Reported measurements

formula, source, bond length [Å]
"TbFeO3 (Pnma, shortest rare earth-O distance, for Tb-O)", measured, 2.267
"YTiO3 (Pnma, GdFeO3-type perovskite, mean over the BO6 octahedron, for Ti-O)", measured, 2.044
"La2C3 (I-43d, Pu2C3 type, for La-La)", measured, 3.63
"CaSO4 (Cmcm, anhydrite, two shorter of four bonds, for S-O)", measured, 1.474
"CaB2O4 (Pccn, calciborite, shortest, for Ca-O)", measured, 2.18
"NdP5O14 (P21/c, monoclinic I, mean over coordination polyhedron, for Nd-O)", measured, 2.435
"Ho7NiI12 (R-3, for Ho-Ni, 293 K)", measured, 2.6346
"Cs (Im-3m, A2 (bcc), for Cs-Cs, 173 K)", measured, 5.265
"CuScO2 (R-3m, delafossite, for Cu-O)", measured, 1.831
"Ce3Ni6Si2 (ordered Ca3Ag8 type, for Ce-Ni)", measured, 2.89
"CaNi2P2 (I4/mmm, ThCr2Si2 type, for Ni-P)", measured, 2.29
"Am (Fm-3m, ccp, for Am-Am, 295 K)", measured, 3.461
"LaB6 (Pm-3m, CaB6 type, for La-B, 298 K)", measured, 3.054
"CsBi4Te6 (Bi-Bi bonds linking the Bi4Te6 slabs, for Bi-Bi)", measured, 3.238
"(NH4)2RhCl5(H2O) (Pnma, Cl trans to O, for Rh-Cl)", measured, 2.304
"Hg(N3)2 (to terminal azide N, for Hg-N)", measured, 2.09
"HgKSbS3 (C2/c, for Hg-S)", measured, 2.44
"Ti1.083S2 (P-3m1, 1T, for Ti-S)", measured, 2.434
"Pr2Si2O7 (P21/c, G-type, Si(1)-O(1) bridging bond, for Si-O)", measured, 1.599
"Cs2AgAuCl6 (I4/mmm, tetragonal perovskite superlattice, for Au-Cl)", measured, 2.3
Rh2(H2PO4)4(H2O)2 (for Rh-Rh), measured, 2.485
"Nb3Sn (Pm-3n, A15, for Nb-Nb)", measured, 2.65
"NiSb2 (Pnnm, marcasite/loellingite type, two of the six cation-anion bonds, for Ni-Sb, 298 K)", measured, 2.569
"CuSO4(H2O)5 (equatorial Cu-O in elongated CuO6 octahedron, for Cu-O)", measured, 1.97
"AgO (P21/c, for Ag-O)", measured, 2.1
"LiVO2 (six equal distances, octahedral Li, for Li-O)", measured, 2.14
"Sr(HSO4)2(H2SO4) (mean S-O (not S-OH) in H2SO4 groups, for S-O)", measured, 1.425
"Ho (cph, for Ho-Ho)", measured, 3.52
"CuCl2 (four short bonds of Jahn-Teller elongated octahedron, for Cu-Cl)", measured, 2.3
"Mn3GaC (polycrystal, cubic antiperovskite, for Mn-Mn, 300 K)", measured, 2.72
"Pt (Fm-3m, fcc, for Pt-Pt, 298 K)", measured, 2.775
"BaPdS2 (Cmcm, BaNiO2 type, shortest of several, for Ba-S)", measured, 3.136